| compound | Young's modulus [GPa], measured |
|---|---|
| SiC (dynamic, at 120 kHz, 293 K) | 450 |